Values from experiment

Task: give the experimental result for BaTiO3 (at 632.8 nm, r51, clamped, 298 K).
Answer: Pockels coefficient 730 pm/V